Measured properties

## BaFe2Al2(PO4)3(OH)3 (P-1, at 589 nm, kulanite, least principal value)
Measured results
refractive index: 1.703

## Fe2(TeO3)3(H2O)2 (at 589 nm, emmonsite, least principal value)
Measured results
refractive index: 1.962

## AgCl (at 3000 nm)
Measured results
refractive index: 2.002

## Ge (mid-IR optics)
Measured results
refractive index: 4

## (NH4)2Fe3(SO4)4(OH)3(H2O)3 (at 589 nm, clairite, least principal value)
Measured results
refractive index: 1.595

## Cd (at 488 nm, in the basal plane)
Measured results
refractive index: 0.62

## K2Cr2O7 (at 589 nm, greatest principal value)
Measured results
refractive index: 1.818

## Al (at 500 nm)
Measured results
refractive index: 0.67